Laboratory data

composition	mean surface energy (measured) [J/m²]
Au (solid, in helium, 1303 K)	1.4
WC (P-6m2, WC type)	1.7
Pt (extrapolated to the melting point, 2042 K)	2.3
Au (average over orientations, extrapolated to 0 K, 0 K)	1.5